Laboratory data

Experiment gives YMnO3 (hexagonal, approximate, grown from PbO-containing Bi2O3 melt, along c, 298 K) a static permittivity of 30. Experiment gives RbH2AsO4 (clamped, in the basal plane) a static permittivity of 39.